Experimental results

CaSiO3 (pseudo-wollastonite, 1073 K) | lab-measured | volume thermal expansion coefficient 36 10⁻⁶/K
PbTi0.95Fe0.05O3 (cubic, 748 to 1023 K) | lab-measured | volume thermal expansion coefficient 36.8 10⁻⁶/K
NaAl2AlSi3O10(OH)2 (paragonite) | lab-measured | volume thermal expansion coefficient 31.823 10⁻⁶/K
Cu (1023 K) | lab-measured | volume thermal expansion coefficient 68 10⁻⁶/K
Ca0.5Hf2(PO4)3 (powder, NZP type, 298 to 1273 K) | lab-measured | volume thermal expansion coefficient 0.92 10⁻⁶/K
MgCO3 (R-3c, magnesite, 700 K) | lab-measured | volume thermal expansion coefficient 49.96 10⁻⁶/K
U (Cmcm, α, orthorhombic, 298 to 398 K) | lab-measured | volume thermal expansion coefficient 43.4 10⁻⁶/K
MgO (298 K) | lab-measured | volume thermal expansion coefficient 31.5 10⁻⁶/K